Ti0.8547Mo0.0480Zr0.0973 (Im-3m, bcc, ternary interdiffusion, main coefficient MoMo, Ti as solvent, for Mo, 1373 K) was studied experimentally, and its diffusion coefficient equals 1.45e-09 cm²/s.

CdSe (interdiffusion, metal saturated, extrapolated to pure compound, for Hg, 723 K) was studied experimentally, and its diffusion coefficient equals 6e-13 cm²/s.